Values from experiment

[measured] UN (Fm-3m, NaCl type): melting point = 2830 °C
[measured] CsGaCl4: melting point = 385 °C